Q: What refractive index has been measured for Na2Mg(SO4)2(H2O)4 (at 589 nm, bloedite, middle principal value)?
A: 1.486.

Q: What refractive index has been measured for CaF2 (at 3000 nm, 298 K)?
A: 1.4179.

Task: give the experimental result for PrP5O14 (P21/c, monoclinic I).
Answer: refractive index 1.65

Q: What refractive index has been measured for K3NaFeCl6 (at 589 nm, rinneite, along c)?
A: 1.59.

Q: What refractive index has been measured for BeAl2O4 (at 589 nm, chrysoberyl, birefringent)?
A: 1.74.

Q: What refractive index has been measured for Ca10(PO4)6(OH)2 (at 589 nm, hydroxyapatite, natural crystal, minor F and Cl, along c)?
A: 1.644.

Q: What refractive index has been measured for InAs?
A: 3.42.

Q: What refractive index has been measured for Al (film, at 40 nm, 298 K)?
A: 0.885.

Q: What refractive index has been measured for HgS (at 671 nm, cinnabar, along c)?
A: 3.143.

Q: What refractive index has been measured for Nd2O3?
A: 2.1.

Task: give the experimental result for (NH4)H2PO4 (at 546 nm).
Answer: refractive index 1.48

Q: What refractive index has been measured for LiNbO3 (at 441.6 nm, doped 0.34 at% Nd, 2.56 mol% MgO, in the basal plane)?
A: 2.3854.

Q: What refractive index has been measured for ZnFe2(OH)2(AsO4)2(H2O)4 (at 589 nm, middle principal value)?
A: 1.73.

Q: What refractive index has been measured for Ca2MnAl2BSi4O15(OH) (at 589 nm, axinite, Mn end-member, greatest principal value)?
A: 1.688.

Task: give the experimental result for SiO2 (amorphous, film, at 632.8 nm, LPCVD at 800 C).
Answer: refractive index 1.46

Q: What refractive index has been measured for KI (at 1770 nm, cubic)?
A: 1.6313.

Q: What refractive index has been measured for Li2SO4(H2O) (at 589 nm, greatest principal value)?
A: 1.4863.

Task: give the experimental result for GaAs (at 300000 nm, printed as square root of permittivity).
Answer: refractive index 3.63

Q: What refractive index has been measured for KAlSi3O8 (at 589 nm, adularia, natural, Or90.5Ab8.3An1.2, least principal value)?
A: 1.5192.

Task: give the experimental result for CaAl2O4 (at 589 nm, middle principal value).
Answer: refractive index 1.654

Q: What refractive index has been measured for Na12K68Ca41(Al162Si500O1344)(H2O)705 (Im-3m, at 589 nm, paulingite, natural, Rock Island Dam, slightly Ca-poor)?
A: 1.473.

Q: What refractive index has been measured for GaN (approximate, for 400-500 nm emission range)?
A: 2.5.

Task: give the experimental result for PbBr2 (at 589 nm, middle principal value).
Answer: refractive index 2.476

Q: What refractive index has been measured for LiOH (at 589 nm, tetragonal, in the basal plane)?
A: 1.464.

Q: What refractive index has been measured for CuFe4(SO4)6(OH)2(H2O)20 (at 589 nm, cuprocopiapite)?
A: 1.575.

Q: What refractive index has been measured for K2Co(SO4)2(H2O)6 (at 589 nm, monoclinic, least principal value)?
A: 1.4797.

Q: What refractive index has been measured for NaAlSi3O8 (P-1, at 589 nm, albite, natural, Ab 97.0 mol%, least principal value)?
A: 1.53.

Task: give the experimental result for CaCO3 (R-3c, at 3000 nm, calcite, relative to air, along c, 293 K).
Answer: refractive index 1.4742

Q: What refractive index has been measured for Si (Fd-3m, at 800 nm, diamond, 300 K)?
A: 3.679.

Q: What refractive index has been measured for KAl3Si3O10(OH)2 (at 589.3 nm, muscovite, typical value, varies between samples, greatest principal value)?
A: 1.5977.

Task: give the experimental result for CaCO3 (R-3c, at 508 nm, calcite, along c, 291 K).
Answer: refractive index 1.4896

Q: What refractive index has been measured for Ta2O5 (amorphous, film, 15 nm thermally grown film on Si)?
A: 2.05.